ZnO (n-type, UV-ozone cleaned, contact annealed at 700 C, with W) by measurement -> Schottky barrier for electrons 0.49 eV
GaAs (film, 1e+16 carriers per cm³, MOCVD-grown GaAs, metal deposited in UHV, with Mo) by measurement -> Schottky barrier for electrons 0.87 eV
GaN (film, (0001) face, Ni/Au contact, unintentionally doped, plasma-etched then TBCl-etched surface, ideality factor 1.18, with Ni, 298 K) by measurement -> Schottky barrier for electrons 0.96 eV
Ge (n-type, highest reported value, with Ag, 300 K) by measurement -> Schottky barrier for electrons 0.54 eV
Si ((001) face, (1x1) interface, laterally homogeneous, with Au) by measurement -> Schottky barrier for electrons 0.87 eV
SiC (F-43m, (100) face, 3C, grown on 3C-SiC, with Ti) by measurement -> Schottky barrier for electrons 0.4 eV
GaN (n+ GaN, (NH4)2S treated, Au-capped Pt, effective barrier, ideality factor 1.8-1.9, with Pt) by measurement -> Schottky barrier for electrons 0.58 eV
GaAs (annealed 500 C 30 min, degraded interface, ideality factor 1.21, with PtSi1.1) by measurement -> Schottky barrier for electrons 0.69 eV
Si (n-type, with V) by measurement -> Schottky barrier for electrons 0.7 eV
MoS2 (monolayer, with Pt) by measurement -> Schottky barrier for electrons 0.25 eV
SiC (P63mc, 4H, C-face, monolayer graphene contact, CVD, with C) by measurement -> Schottky barrier for electrons 0.39 eV
GaAs ((110) face, in situ cleaved, n-type, with Au) by measurement -> Schottky barrier for electrons 0.9 eV
SiC (P63mc, 4H, n-type, unannealed contact, with Mo) by measurement -> Schottky barrier for electrons 1.04 eV
ZnO ((000-1) face, remote oxygen plasma, room-temperature re-exposure, ideality factor 1.03, with Au) by measurement -> Schottky barrier for electrons 0.6 eV
SiC (P63mc, (0001) face, 4H, sputtered at 200 C, with Pt) by measurement -> Schottky barrier for electrons 1.39 eV
GaAs ((110) face, n-type, clean UHV-cleaved surface, unannealed, with Al, C-V) by measurement -> Schottky barrier for electrons 0.87 eV